Measured properties

| compound | unit cell, measured |
|---|---|
| Ga2Li3 (R-3m, Al2Li3 type) | a = 4.37 Å, c = 13.9 Å |